formula, source, static permittivity
"ZnS (film, evaporated thin film)", experimental, 8
"Nd(Zn0.5Ti0.5)O3 (ceramic, microwave)", experimental, 36
"Sr5Ta4O15 (ceramic, at microwave frequencies)", experimental, 43.5
"LaBO3 (ceramic, microwave frequency, sintered at about 1200 C)", experimental, 12.5
"Na0.75Cd0.125NbO3 (ceramic, poled piezoelectric ceramic, eps33 along poling axis)", experimental, 2000
"SiO2 (quartz, along c)", experimental, 4.64
"BaLa2Ti4O12 (ceramic, at 1 MHz)", experimental, 100
"EuSe (Fm-3m, cubic)", experimental, 9.5
Bi0.4Pb0.6Ga0.16Fe0.24Ti0.6O3 (ceramic), experimental, 305
BaTiO3 (along a), experimental, 3000
"Mg4Ta2O9 (ceramic, corundum-type, at microwave frequencies)", experimental, 11.5
"Na2CO3 (at 200 kHz, 291 K)", experimental, 8.75